Experimental results

- Si (approximate, Si/SiO2 interface barrier for electrons, with SiO2, SiO2's edge is higher): size of the conduction band offset (experimental) 3.2 eV
- AlN (with GaN, along [0001]): size of the conduction band offset (experimental) 2.4 eV
- Si ((111) face, MBE-grown Si/GaP(111) heterojunction, with GaP): size of the conduction band offset (experimental) 0.1 eV
- ZnO (film, sputtered ZnO, with GaN, GaN's edge is higher): size of the conduction band offset (experimental) 0.6 eV
- Si (n-n heterojunction, mostly alloyed junctions, with Ge): size of the conduction band offset (experimental) 0.15 eV
- AlAs (average, amorphous or crystalline Ge on AlAs and AlAs on Ge(100), with Ge): size of the conduction band offset (experimental) 0.67 eV
- ZrO2 (film, with Si, ZrO2's edge is higher): size of the conduction band offset (experimental) 2 eV
- CdS (film, electrodeposited SnS; from valence offset and gaps, with SnS, SnS's edge is higher): size of the conduction band offset (experimental) 0.24 eV
- Al2O3 (film, oxide grown by ALD, with Ge, Al2O3's edge is higher): size of the conduction band offset (experimental) 2.1 eV
- Si (Si/thermal gate oxide interface in MOS structure, with SiO2, SiO2's edge is higher): size of the conduction band offset (experimental) 3.1 eV
- ZnO (film, derived from measured valence offset and bandgap difference, with ZnS, ZnS's edge is higher, 298 K): size of the conduction band offset (experimental) 2.15 eV
- Al0.48In0.52As (with Ga0.47In0.53As, Al0.48In0.52As's edge is higher, 300 K): size of the conduction band offset (experimental) 0.5 eV